Laboratory data

composition, source, Vickers hardness [kgf/mm²]
"Ba8Au6Ge40 (Pm-3n, clathrate-I)", lab-measured, 517
W2B5, lab-measured, 2650
"SiO2 (amorphous, fused silica)", lab-measured, 650
"Os (hcp, annealed, typical value, 298 K)", lab-measured, 500
"Ni4Mo (polycrystal, long-range ordered, microhardness, fully ordered, slowly cooled at 1 C/min)", lab-measured, 494
"Bi2Sr2CaCu2O8 (Bi2212, maximum load 10 mN, along c)", lab-measured, 374
"Pt (film, aqueous alkaline electroplated, annealed at 800 C)", lab-measured, 70
Al24Co18Cr35Fe10Mn7.5Ni5.5 (nominal composition), lab-measured, 650
"Ag (Fm-3m, fcc, annealed, 298 K)", lab-measured, 25
"Co (10 g load, mechanically polished)", lab-measured, 261
"Cr2O3 (film, suspension-HVOF sprayed coating, about 2.5% porosity, 0.3 kgf load, 298 K)", lab-measured, 1400
"Pd (fcc, annealed, typical value, 298 K)", lab-measured, 50
"Si3N4 (ceramic, engine ceramic)", lab-measured, 1500
Mo, lab-measured, 170
"U (polycrystal, extruded from powder at 850 C, 94% reduction, density 18.85 g/cm3)", lab-measured, 268
"Pu (P21/m, polycrystal, alpha, cast, 99.50% purity, 298 K)", lab-measured, 270
"C (diamond, approximate value)", lab-measured, 10000
"CoCrFeMnNi (polycrystal, fcc, as-built by selective laser melting)", lab-measured, 212
"Fe0.736Si0.165Al0.099 (approximate, Sendust 9.6 wt% Si, 5.5 wt% Al)", lab-measured, 500
MgAl2O4 (polycrystal), lab-measured, 1650
Al2O3 (673 K), lab-measured, 1300
"Pd (99.9% purity, 523 K)", lab-measured, 47
"Pd (film, electrodeposited from tetraamino nitrite bath, 30 g load)", lab-measured, 300
Cu2S (chalcocite), lab-measured, 84